formula, source, resistivity [μΩ cm]
"Mg (P63/mmc, hcp, in the basal plane)", experimental, 4.56
Hf (300 K), experimental, 34.03
"Ag (RRR 30, 94 K)", experimental, 0.395
Ag (373 K), experimental, 2.1
"U (α (orthorhombic), 293 K)", experimental, 30
"Hg (solid, conductivity, solid, 222.9 K)", experimental, 21.3
"Ag (electrical conductivity, 293 K)", experimental, 1.64
"CuCr2S4 (Fd-3m, spinel, 298 K)", experimental, 900
Ni3N (hexagonal), experimental, 75
"(Mo0.6Ru0.4)82B18 (amorphous, metallic glass, before irradiation)", experimental, 131
"Au0.94Ga0.06 (polycrystal, annealed and quenched solid solution, 295 K)", experimental, 14.29
"ZrC0.90 (polycrystal, pressed and sintered, 298 K)", experimental, 100